Experimental results

| formula | optical gap [eV], lab-measured |
|---|---|
| Ga2O3 (β, along [100]) | 4.59 |
| SiC (P63mc, 6H, 300 K) | 3.0 |
| Ba0.88Ca0.12Zr0.12Ti0.88O3 (ceramic, direct, (αhν)^2 plot, UV-visible Tauc plot) | 3.15 |
| MgSnO3 (film, direct allowed, spray-deposited from 1:1 Mg:Sn solution, annealed at 500 C, Tauc plot) | 3.38 |
| Al0.1W0.9O2.85 (amorphous, film, metal ratio given, oxygen content from full oxidation) | 3.28 |
| Ba0.85Ca0.15Zr0.1Ti0.9O3 (ceramic, direct-gap Tauc plot, UV-visible Tauc plot) | 3.14 |
| InP (amorphous, film, annealed, Tauc extrapolation) | 1.2 |
| I (powder, absorption edge of bulk iodine, diffuse reflectance) | 1.26 |